Measured properties

Tl2S5 by measurement -> unit cell a = 6.66 Å, b = 16.7 Å, c = 6.538 Å
In2Te3 (polycrystal, zinc blende, superstructure lines from ordered vacancies) by measurement -> unit cell a = 6.16 Å
MnSn(SO4)3 (powder, rhombohedral) by measurement -> unit cell a = 8.274 Å, c = 23.197 Å
Ce7Rh3 (P63mc, Th7Fe3 type) by measurement -> unit cell a = 10.023 Å, c = 6.376 Å
K3B5PO10(OH)3 (monoclinic) by measurement -> unit cell a = 7.108 Å, b = 6.682 Å, c = 12.276 Å
NdRu4P12 (Im-3, filled skutterudite) by measurement -> unit cell a = 8.036 Å
TlFeF4 by measurement -> unit cell a = 5.364 Å, b = 5.308 Å, c = 12.88 Å
Er4Rh7Ge6 (Im-3m, U4Re7Si6 type) by measurement -> unit cell a = 8.296 Å